Experimental results

TiB2 (ceramic, hot-pressed monolithic, approximate value) was studied experimentally, and its thermal conductivity equals 64 W/(m K). U (298 K) was studied experimentally, and its thermal conductivity equals 26.71 W/(m K). As measured, Ni (373 K) is found to have a thermal conductivity of 82.8 W/(m K). As measured, Si3N4 (ceramic, density 3.2 g/cm3, 773 K) is found to have a thermal conductivity of 17.6 W/(m K). As measured, Os (298 K) is found to have a thermal conductivity of 87.6 W/(m K). Au (99.999% pure, 173 K) was studied experimentally, and its thermal conductivity equals 318 W/(m K). As measured, B4C (ceramic, commercial sintered ceramic, density 2.5 g/cm3, 298 K) is found to have a thermal conductivity of 40 W/(m K). Si3N4 (ceramic, β, reaction-bonded and post-sintered with oxide sintering additives, grain boundary phase crystallised by controlled cooling) was studied experimentally, and its thermal conductivity equals 182 W/(m K). Bi (273 K) was studied experimentally, and its thermal conductivity equals 8.2 W/(m K). As measured, Ir (Fm-3m, fcc, 298 K) is found to have a thermal conductivity of 146.5 W/(m K). Fe (bcc, 293 K) was studied experimentally, and its thermal conductivity equals 76 W/(m K). ZnS (F-43m, zincblende, 195 K) was studied experimentally, and its thermal conductivity equals 34.7 W/(m K).